{"formula": "GaAs (contact annealed at 500 C, reacted to PtGa-PtGa2/PtAs2, with Pt)", "source": "measured", "Schottky barrier for electrons [eV]": 1}
{"formula": "CdTe (vacuum-cleaved surface, with Au, 298 K)", "source": "measured", "Schottky barrier for electrons [eV]": 0.6}
{"formula": "SiO2 (amorphous, film, SiO2 electron affinity taken as 0.9 eV, with Al)", "source": "measured", "Schottky barrier for electrons [eV]": 3.23}
{"formula": "GaN (film, (0001) face, Ni/Au contact, unintentionally doped, as-grown or TBCl-etched surface, ideality factor about 1.1, with Ni, 298 K)", "source": "measured", "Schottky barrier for electrons [eV]": 1.11}
{"formula": "ZnO (film, n-type, in the dark, ideality factor 1.78, with Pt, 298 K)", "source": "measured", "Schottky barrier for electrons [eV]": 0.7}
{"formula": "GaAs ((110) face, n-type, chemically etched surface, with Ca, 300 K)", "source": "measured", "Schottky barrier for electrons [eV]": 0.57}
{"formula": "ZnO ((000-1) face, low defect density, remote oxygen plasma cleaned, ideality factor 1.00, with Pt)", "source": "measured", "Schottky barrier for electrons [eV]": 0.39}
{"formula": "Si ((111) face, n-type, epitaxial type B, tentatively 8-fold interface, with CoSi2)", "source": "measured", "Schottky barrier for electrons [eV]": 0.67}
{"formula": "Si ((111) face, n-type Si, type A epitaxial NiSi2 (same orientation as substrate), with NiSi2)", "source": "measured", "Schottky barrier for electrons [eV]": 0.65}
{"formula": "GaAs (2e+17 carriers per cm³, n-type, with Au)", "source": "measured", "Schottky barrier for electrons [eV]": 0.93}
{"formula": "ZnO (n-type, highest reported value, with Au, 300 K)", "source": "measured", "Schottky barrier for electrons [eV]": 0.65}
{"formula": "Si (n-type Si, with VSi2)", "source": "measured", "Schottky barrier for electrons [eV]": 0.654}
{"formula": "InP (n-type, approximate typical value, with In)", "source": "measured", "Schottky barrier for electrons [eV]": 0.3}
{"formula": "GaAs ((110) face, n-type, AC surface, with Pt, 300 K)", "source": "measured", "Schottky barrier for electrons [eV]": 0.86}
{"formula": "SiC (P63mc, (000-1) face, 6H, n-type, C-face, contact annealed at 400 C, with Ti)", "source": "measured", "Schottky barrier for electrons [eV]": 0.98}
{"formula": "GaAs (n-type, with Au)", "source": "measured", "Schottky barrier for electrons [eV]": 0.82}
{"formula": "Al0.4Ga0.6N (approximate, with Au)", "source": "measured", "Schottky barrier for electrons [eV]": 2}
{"formula": "Si (n-type, with Pt)", "source": "measured", "Schottky barrier for electrons [eV]": 0.87}
{"formula": "ZnO ((000-1) face, O-polar, ideality factor 1.58, with Ir)", "source": "measured", "Schottky barrier for electrons [eV]": 0.69}
{"formula": "GaAs (n-type, after annealing, with Al)", "source": "measured", "Schottky barrier for electrons [eV]": 0.89}
{"formula": "GaAs (n-type, cleaned in sealed N2 ambient, with Pt)", "source": "measured", "Schottky barrier for electrons [eV]": 0.98}
{"formula": "GaP (n-type, with Ni, 300 K)", "source": "measured", "Schottky barrier for electrons [eV]": 1.2}
{"formula": "SiO2 (amorphous, film, with Mg)", "source": "measured", "Schottky barrier for electrons [eV]": 2.5}
{"formula": "ZrO2 (film, with Al)", "source": "measured", "Schottky barrier for electrons [eV]": 1.6}